Fe3O4 (magnetite, specific gravity) | lab-measured | density 5.18 g/cm³
SnBi4Se7 (trigonal, calculated from X-ray cell) | lab-measured | density 7.324 g/cm³
Al2O3 (corundum, natural ruby, Cr-doped) | lab-measured | density 3.99 g/cm³
Ta (bcc, 298 K) | lab-measured | density 16.4 g/cm³
C (graphite, rhombohedral, theoretical density from lattice) | lab-measured | density 2.26 g/cm³
Fe | lab-measured | density 7.868 g/cm³
W2N (fcc) | lab-measured | density 17.7 g/cm³
Na2TiSi4O11 (narsarsukite) | lab-measured | density 2.75 g/cm³
H2O (ice, typical rounded value) | lab-measured | density 0.9 g/cm³
Rh (fcc, 293 K) | lab-measured | density 12.4 g/cm³
Be3P2 (Mn2O3 type) | lab-measured | density 2.234 g/cm³
TlF | lab-measured | density 8.4 g/cm³